The accepted value for the band gap of disilver carbonate (Ag2CO3) is 2.5 eV. The band gap in silver chloride (AgCl) amounts to about 3.2 eV.